Measured properties

Experiments find that GaP (F-43m, zincblende) has a bulk modulus of 89 GPa. Experiment gives AlSb a bulk modulus of 58 GPa. Experiments find that ZnAl2O4 (Fd-3m, powder, gahnite, isothermal, third-order Birch-Murnaghan, unusually high K' = 7.62) has a bulk modulus of 202 GPa. Experiment gives Pb a bulk modulus of 41 GPa.